Reported measurements

Pb (fcc) by measurement -> heat of fusion 1.22 kcal/mol